Be (metal wire or fibre, along its axis) by measurement -> Young's modulus 310 GPa
SiC (ceramic) by measurement -> Young's modulus 406 GPa
WSi2 (1363 K) by measurement -> Young's modulus 248 GPa
Ru (296 K) by measurement -> Young's modulus 438 GPa
Cu3Sn (polycrystal) by measurement -> Young's modulus 143 GPa
WC (hexagonal, approximate) by measurement -> Young's modulus 700 GPa
Be (polycrystal, grade I-701-H) by measurement -> Young's modulus 315 GPa
SiC (ceramic, α) by measurement -> Young's modulus 400 GPa
Si3N4 (ceramic, hot-pressed, MgO additive) by measurement -> Young's modulus 317 GPa
GaAs (along [100], 300 K) by measurement -> Young's modulus 86 GPa
Al2O3 (α (sapphire)) by measurement -> Young's modulus 471 GPa
MgO (ceramic, dense, single-phase, 298 K) by measurement -> Young's modulus 316 GPa
BeO (ceramic, 293 K) by measurement -> Young's modulus 314 GPa
Ti (soft) by measurement -> Young's modulus 117 GPa
Ba8Cu5Si25Ge16 (clathrate, 298 K) by measurement -> Young's modulus 116 GPa
Ti (hexagonal) by measurement -> Young's modulus 103 GPa
Cd (P63/mmc, hcp) by measurement -> Young's modulus 64 GPa
Ti0.65Cr0.35N (film, vacuum-arc coating, 1.0 kV pulsed bias) by measurement -> Young's modulus 392 GPa
ZrN (cubic, 298 K) by measurement -> Young's modulus 460 GPa
Al2O3 (polycrystalline fibre, along fibre) by measurement -> Young's modulus 380 GPa
Pd80Si20 (amorphous) by measurement -> Young's modulus 88 GPa
Fe (electrolytic iron) by measurement -> Young's modulus 200 GPa
Al (commercial purity) by measurement -> Young's modulus 70 GPa
Fe (zone refined, 20 ppm C) by measurement -> Young's modulus 215 GPa
Cr (film, sputtered thin film) by measurement -> Young's modulus 180 GPa
Be3Al2Si6O18 (beryl, along 45 deg to c) by measurement -> Young's modulus 176 GPa
Zr by measurement -> Young's modulus 90 GPa
MgO (along [111]) by measurement -> Young's modulus 349 GPa
AlSb (F-43m, zincblende, on (111) plane, along in (111) plane) by measurement -> Young's modulus 85 GPa
Al2O3 (ceramic, translucent, 99% Al2O3 with 0.1% MgO, porosity below 0.5%, 298 K) by measurement -> Young's modulus 410 GPa
C (monolayer, graphene, suspended monolayer, thickness taken as 0.335 nm, in the basal plane) by measurement -> Young's modulus 1000 GPa
Cu (film, 885 nm thick, electroplated) by measurement -> Young's modulus 136 GPa